Experimental results

Researchers measured NH4I (NaCl structure) and found that its static permittivity is 9.8.